Experiment gives Ca5(PO4)3F (fluorapatite, high-temperature term of two-term fit, for Ca, along c, 1000 to 1800 K) an activation energy of diffusion of 5.64 eV.
Experiment gives CoO (self-diffusion, oxygen pressure 0.21 atm, for Co) an activation energy of diffusion of 1.6652 eV.
Experiment gives As2Se3 (amorphous, for Cu, 393 to 453 K) an activation energy of diffusion of 0.79 eV.
Experiments find that Si (for B, 1223 to 1473 K) has an activation energy of diffusion of 3.7 eV.
Experiments find that Fe2SiO4 (olivine, M1 site, for Mg, 1173 to 1373 K) has an activation energy of diffusion of 2.16 eV.
Experiment gives Fe (Im-3m, α, for C, 223 to 473 K) an activation energy of diffusion of 0.83086 eV.
Experiment gives Ge (low dopant concentration, for Al) an activation energy of diffusion of 3.24 eV.
Experiment gives Pd (Fm-3m, fcc, for Pd) an activation energy of diffusion of 2.76 eV.